Laboratory data

formula	magnetic order (measured)
Mn3Rh (Pm-3m, cubic Cu3Au type, non-collinear)	antiferromagnetic
Co2VO4	ferrimagnetic
LaMnO3 (perovskite, A-type: ferromagnetic planes coupled antiferromagnetically)	antiferromagnetic
GdBaFe2O5.019 (powder)	antiferromagnetic